Y2W3O12 (orthorhombic, along b, 323 to 973 K) | measured | linear thermal expansion coefficient -8.68 10⁻⁶/K
ZrO2 (300 to 873 K) | measured | linear thermal expansion coefficient 8.4 10⁻⁶/K
SiO2 (quartz, along c, 83 to 289 K) | measured | linear thermal expansion coefficient 5.21 10⁻⁶/K
SiO2 (quartz, mean linear, 293 to 573 K) | measured | linear thermal expansion coefficient 13.2 10⁻⁶/K